Y2SiO5 (monoclinic C, along b) was studied experimentally, and its linear thermal expansion coefficient equals 6.9 10⁻⁶/K.
C (P63/mmc, graphite, along c, 2500 K) was studied experimentally, and its linear thermal expansion coefficient equals 35 10⁻⁶/K.
SiC (β) was studied experimentally, and its linear thermal expansion coefficient equals 4.7 10⁻⁶/K.
As measured, B4C (literature value) is found to have a linear thermal expansion coefficient of 4.5 10⁻⁶/K.
As measured, Cu (polycrystal, oxygen-free copper, 99.95% Cu, 298 to 573 K) is found to have a linear thermal expansion coefficient of 18 10⁻⁶/K.
Al2O3 (ceramic, fully dense) was studied experimentally, and its linear thermal expansion coefficient equals 8 10⁻⁶/K.
W (1000 K) was studied experimentally, and its linear thermal expansion coefficient equals 5 10⁻⁶/K.
SiO2 (amorphous, fused silica, 293 to 1173 K) was studied experimentally, and its linear thermal expansion coefficient equals 0.5 10⁻⁶/K.
SiC (ceramic, pressureless sintered, density 3.09 g/cm3) was studied experimentally, and its linear thermal expansion coefficient equals 4 10⁻⁶/K.
As measured, Al2O3 (particles or whiskers) is found to have a linear thermal expansion coefficient of 7 10⁻⁶/K.
As measured, AgCd (293 K) is found to have a linear thermal expansion coefficient of 20 10⁻⁶/K.
As measured, SiC (rhombohedral) is found to have a linear thermal expansion coefficient of 4.7 10⁻⁶/K.